Values from experiment

Task: give the experimental result for CeS1.33 (ceramic, lattice part, sintered, 298 K).
Answer: thermal conductivity 1.5 W/(m K)

Q: What thermal conductivity has been measured for TiO2 (ceramic, corrected to zero porosity, 1473 K)?
A: 3.3 W/(m K).

Q: What thermal conductivity has been measured for Y (hcp, 293 K)?
A: 14.6 W/(m K).

Task: give the experimental result for Cs8Zn4Sn42 (clathrate-I, 298 K).
Answer: thermal conductivity 1.5 W/(m K)

Task: give the experimental result for TiNi (near-equiatomic alloy).
Answer: thermal conductivity 20.9 W/(m K)

Task: give the experimental result for KF (sample pressed at 8000 atm, 83 K).
Answer: thermal conductivity 23.4 W/(m K)

Q: What thermal conductivity has been measured for Yb2Zr2O7 (Fm-3m, ceramic, fluorite, corrected for 2-5% porosity, 673 K)?
A: 1.61 W/(m K).

Task: give the experimental result for Ta4AlC3 (413 MAX phase, lattice part, electronic part subtracted via Wiedemann-Franz, 1300 K).
Answer: thermal conductivity 6 W/(m K)

Task: give the experimental result for Al2O3 (ceramic, 99% alumina, 298 K).
Answer: thermal conductivity 31.4 W/(m K)

Task: give the experimental result for Lu3Al5O12 (ceramic).
Answer: thermal conductivity 9.6 W/(m K)

Task: give the experimental result for SiO2 (quartz, rough average value, along c).
Answer: thermal conductivity 12.5 W/(m K)

Q: What thermal conductivity has been measured for LiLuF4 (I41/a, scheelite, along a, 300 K)?
A: 5 W/(m K).

Q: What thermal conductivity has been measured for Ta (573 K)?
A: 59 W/(m K).

Task: give the experimental result for PbSnTeSe (polycrystal, NaCl-type fcc, lattice part, approximate, mechanically alloyed and spark plasma sintered, 450 to 625 K).
Answer: thermal conductivity 0.45 W/(m K)

Q: What thermal conductivity has been measured for TiO2 (polycrystal, 300 K)?
A: 8.39 W/(m K).

Q: What thermal conductivity has been measured for UN (Fm-3m, NaCl type, 1300 K)?
A: 23 W/(m K).